Values from experiment

Researchers measured Fe80B20 (amorphous, 4.2 K) and found that its saturation moment per atom is 1.6 μB.